Laboratory data

According to lab measurements, Al2O3 (R-3c, corundum, 298 K) has a density of 4.02 g/cm³.
In the laboratory, GdC2 (I4/mmm, CaC2 type) shows a density of 6.939 g/cm³.
In the laboratory, Ag3SbS3 (pyrargyrite) shows a density of 5.82 g/cm³.
In the laboratory, Ir shows a density of 22.36 g/cm³.
In the laboratory, NaBr(H2O)2 (given as specific gravity) shows a density of 2.176 g/cm³.
In the laboratory, TaN (bulk) shows a density of 13.7 g/cm³.
In the laboratory, Al2Si2O5(OH)4 (dickite, monoclinic, 298 K) shows a density of 2.6 g/cm³.
According to lab measurements, Co3(AsO4)2(H2O)8 (erythrite, synthetic crystals) has a density of 3.178 g/cm³.